Measured properties

formula & method & standard entropy [J/(mol K)] \\
\hline
Sc (298 K) & experiment & 35 \\
CdCl2(H2O) (298 K) & experiment & 171 \\
ScN & experiment & 30 \\
Ge (cubic) & experiment & 31 \\
Sr3Al2O6 (298 K) & experiment & 255 \\
KBr (Fm-3m, B1, 298 K) & experiment & 96 \\
NaVO3 (298 K) & experiment & 114 \\
Ti3O5 (A (low-temperature solid), 298 K) & experiment & 129 \\
Ca2Fe2O5 (298 K) & experiment & 189 \\
GeO2 (crII, 298.15 K) & experiment & 40 \\
Ga (orthorhombic, 298 K) & experiment & 41 \\
TiN (cubic, 298 K) & experiment & 30 \\
HgI2 (298 K) & experiment & 181 \\
Sb2O3 (α, orthorhombic) & experiment & 141 \\
Fe0.95O (cubic) & experiment & 57 \\
Er (298 K) & experiment & 73 \\
Ca1.019Na0.136K0.006Al2.180Si6.820O18(H2O)7.33 (stilbite, 298 K) & experiment & 806 \\
Ag2Se (298 K) & experiment & 150 \\
H3BO3 (298.15 K) & experiment & 89 \\
UICl3 & experiment & 226 \\
C (diamond, 298 K) & experiment & 2.4 \\
NaCl (298 K) & experiment & 72 \\
SnSb4Te7 (298 K) & experiment & 613 \\
Sr2SiO4 (298 K) & experiment & 153 \\